## Pb(Mg0.3Nb0.6Ti0.1)O3 (ceramic)
Lab-measured results
ferroelectric Curie temperature: 40 °C

## BaTiO3 (tetragonal to cubic transition)
Lab-measured results
ferroelectric Curie temperature: 130 °C